When LiBiO3 is measured, the band gap is 1.6 eV.
When Fe2O3 (R-3c, hematite, approximate) is measured, the band gap is 2.1 eV.